Values from experiment

Q: What linear thermal expansion coefficient has been measured for MnF2 (P42/mnm, rutile, in the basal plane, 298 K)?
A: 3.6 10⁻⁶/K.

Q: What linear thermal expansion coefficient has been measured for BeO (hexagonal)?
A: 9 10⁻⁶/K.

Q: What linear thermal expansion coefficient has been measured for Se (along c)?
A: -17.89 10⁻⁶/K.

Q: What linear thermal expansion coefficient has been measured for Fe (273 K)?
A: 11.45 10⁻⁶/K.

Q: What linear thermal expansion coefficient has been measured for S (approximate mean, ordinary or slightly elevated temperatures)?
A: 70 10⁻⁶/K.

Q: What linear thermal expansion coefficient has been measured for LiF?
A: 34.2 10⁻⁶/K.

Task: give the experimental result for Al6Si2O13 (ceramic, mullite, along c, 1073 to 1573 K).
Answer: linear thermal expansion coefficient 6.5 10⁻⁶/K

Q: What linear thermal expansion coefficient has been measured for KAlSi3O8 (orthoclase, tensor component alpha22, along b, 298 K)?
A: -2.29 10⁻⁶/K.

Task: give the experimental result for Na3.4Zr2Si2.4P0.6O12 (ceramic, NaSICON, 293 to 1073 K).
Answer: linear thermal expansion coefficient 6.92 10⁻⁶/K

Q: What linear thermal expansion coefficient has been measured for ZnSe (Cr-doped laser crystal)?
A: 7 10⁻⁶/K.

Q: What linear thermal expansion coefficient has been measured for NaBr (200 to 300 K)?
A: 36.7 10⁻⁶/K.

Task: give the experimental result for Se (hexagonal, average over crystal axes, 478 K).
Answer: linear thermal expansion coefficient 45.2 10⁻⁶/K

Task: give the experimental result for ThO2 (273 to 1673 K).
Answer: linear thermal expansion coefficient 9.84 10⁻⁶/K

Q: What linear thermal expansion coefficient has been measured for (La0.75Sr0.25)0.95Cr0.5Mn0.5O3 (mean, in air, oxygen-nonstoichiometric, 373 to 923 K)?
A: 10.8 10⁻⁶/K.

Task: give the experimental result for Al2O3 (α, 298 to 1273 K).
Answer: linear thermal expansion coefficient 8.1 10⁻⁶/K

Q: What linear thermal expansion coefficient has been measured for Zn?
A: 37 10⁻⁶/K.